Measured properties

compound & method & resistivity [μΩ cm] \\
\hline
Ga (electrical conductivity, high-purity, approximate, 300 K) & experiment & 15.2 \\
PtSi (film, beam-reacted thin film on Si, second sample set) & experiment & 28 \\
Mn0.05Ti0.95O (Fm-3m, ceramic, NaCl type, conductivity, metallic, 100 K) & experiment & 628.9 \\
Zn (273 K) & experiment & 5.56 \\
TiSi2 (orthorhombic) & experiment & 16.9 \\
VC (cubic (A1)) & experiment & 60 \\
Re (hcp, in the basal plane, 1200 K) & experiment & 78.9 \\
Re (hcp, 273 K) & experiment & 19.14 \\
Pt (pure) & experiment & 10.8 \\
YBa2Cu3O7 (optimally doped, lower of the two in-plane axes, in the basal plane, 300 K) & experiment & 68 \\
Al (printed as conductivity, 293 K) & experiment & 2.621 \\
Pd (1073 K) & experiment & 35.2 \\